Reported measurements

composition, source, defect level below the conduction band [eV]
"Si (acceptor, -/0 transition, A configuration, for interstitial carbon-substitutional carbon pair (CiSiCs))", measured, 0.17